With a band gap of around 0.5 eV, Ga0.75In0.25Sb is a semiconductor.

What is the band gap of BaFe₄Sb₁₂? It has none, as it is a metal.